When Cd is measured, the superconducting temperature is 0.518 K.
When MoC0.74 (Fm-3m, α-MoC1-x, NaCl-B1 type, splat cooled, about 42.5 at.% C) is measured, the superconducting temperature is 14.3 K.